Experimental results

| formula | unit cell, experimental |
|---|---|
| NaNH2BH3 (orthorhombic) | a = 7.469 Å |
| Ba3ZnNb2O9 (ceramic, perovskite, simple perovskite cell, only a listed) | a = 4.093 Å |
| Ba(Yb0.5Nb0.5)O3 (perovskite, (NH4)3FeF6 structure) | a = 8.374 Å |
| Yb0.5Fe2Co2Sb12 (filled skutterudite) | a = 9.086 Å |